ZnTiO3 possesses a bandgap of 3.1 eV. With a bandgap of 6.5 eV, Y3Al5O12 is an insulator.